composition, source, shear modulus [GPa]
"Mg (polycrystal, hexagonal)", experimental, 17.64